Experimental results

Task: give the experimental result for UO2 (uraninite).
Answer: standard entropy 77 J/(mol K)

Q: What standard entropy has been measured for SrSO4 (Pnma, celestine, 298 K)?
A: 121.8 J/(mol K).

Q: What standard entropy has been measured for PbO (P4/nmm, litharge, 298 K)?
A: 67 J/(mol K).

Q: What standard entropy has been measured for K2SnCl6 (298 K)?
A: 366.5 J/(mol K).

Task: give the experimental result for KOH (298 K).
Answer: standard entropy 81.25 J/(mol K)

Task: give the experimental result for GeO2 (hexagonal, 298 K).
Answer: standard entropy 55.3 J/(mol K)

Q: What standard entropy has been measured for NbC0.83 (disordered state, relative to entropy at 0 K, 298.18 K)?
A: 32.77 J/(mol K).

Task: give the experimental result for MgCl2 (298 K).
Answer: standard entropy 89 J/(mol K)